Measured properties

Experiments find that Ta has a Debye temperature of 255 K.

Experiments find that Y2O3 (polycrystal, cubic, elastic, 298 K) has a Debye temperature of 487.1 K.

Experiments find that Zn3P2 (P42/nmc, tetragonal, 160 K) has a Debye temperature of 369 K.

Experiments find that LiH (7LiH, low-temperature value, calorimetric) has a Debye temperature of 1190 K.